composition & method & elastic constant C12 [GPa] \\
\hline
KI (Fm-3m, rock salt) & experiment & 4.26 \\
CdTe (77 K) & experiment & 38.3 \\
Pb0.965Tl0.035 (296 K) & experiment & 41.9 \\
TeO2 (tetragonal, 298 K) & experiment & 48.6 \\
K (Im-3m, A2, adiabatic, 298 K) & experiment & 3.14 \\
Ag2Al (P63/mmc, hcp, 298 K) & experiment & 84.7 \\
HgSe (300 K) & experiment & 44 \\
Au0.8Cu0.2 (Fm-3m, A1, adiabatic, 298 K) & experiment & 156.3 \\
MnO (296 K) & experiment & 109.9 \\
NaCl (cubic) & experiment & 12.6 \\
SiO2 (P42/mnm, stishovite) & experiment & 207 \\
Ag0.961Al0.039 (294 K) & experiment & 94.72 \\